[experimental] GaAs (deep donor, one of two levels detected together, for O): defect level below the conduction band = 1.2 eV
[experimental] FeSi2 (Cmce, film, β, donor, thermal activation energy, for Co, 280 to 320 K): defect level below the conduction band = 0.02 eV
[experimental] SnO2 (donor, for O vacancy): defect level below the conduction band = 0.03 eV
[experimental] Si (deep double donor, for S): defect level below the conduction band = 0.3 eV
[experimental] Si (one of two charge states, for divacancy): defect level below the conduction band = 0.23 eV
[experimental] SiC (film, 4H, EH6/7 centre, transition 0/+, for C vacancy): defect level below the conduction band = 1.55 eV
[experimental] Si (acceptor, (-/0), for FeVO complex (iron-vacancy-oxygen)): defect level below the conduction band = 0.36 eV
[experimental] Si (double donor, neutral charge state (0/+), isolated substitutional, for S): defect level below the conduction band = 0.32 eV
[experimental] Si (double donor, neutral charge state, isolated substitutional, for Se): defect level below the conduction band = 0.31 eV
[experimental] SiC (P63mc, 4H, irradiated n-type, tentative assignment, for carbon vacancy-silicon vacancy pair): defect level below the conduction band = 0.96 eV
[experimental] Si (electron trap, radiation-induced, activation energy, for P-vacancy pair): defect level below the conduction band = 0.44 eV
[experimental] SiC (P63mc, 4H, deep level, single donor (+|0), earlier assigned as acceptor (0|-), for W): defect level below the conduction band = 1.43 eV
[experimental] Si (donor, high-energy proton-implanted and annealed, for hydrogen-associated shallow donor): defect level below the conduction band = 0.035 eV
[experimental] Si (muonium donor (0/+), bond-centred site, thermal ionization energy, near-intrinsic p-type, for Mu): defect level below the conduction band = 0.21 eV
[experimental] C (diamond, deep donor, activation energy, for N): defect level below the conduction band = 1.7 eV
[experimental] Si (donor, for oxygen donor): defect level below the conduction band = 0.15 eV
[experimental] SiC (film, 4H, M2 peak of bistable M center, other configuration, n-type, proton implanted, for C interstitial): defect level below the conduction band = 0.7 eV
[experimental] Si (double donor, 0/+, formed at 350-500 C, for oxygen thermal donor): defect level below the conduction band = 0.061 eV
[experimental] SiC (P63mc, film, 6H, proposed assignment, n-type N-doped epilayer, irradiated, for C vacancy): defect level below the conduction band = 0.51 eV
[experimental] Si (acceptor, atomic configuration uncertain, for Ag): defect level below the conduction band = 0.54 eV
[experimental] Si (for Ti-H complex): defect level below the conduction band = 0.55 eV
[experimental] Si (donor, substitutional on Si site, for P): defect level below the conduction band = 0.05 eV
[experimental] GaN (acceptor, split interstitial, Fermi level pinning after irradiation, for N interstitial): defect level below the conduction band = 1 eV
[experimental] Ge ((2-/-) transition, n-type, irradiated, for vacancy-O complex): defect level below the conduction band = 0.281 eV